Reported measurements

According to lab measurements, BaSb3O5(OH) has a unit cell of a = 8.97 Å, b = 5.71 Å, c = 14.2 Å.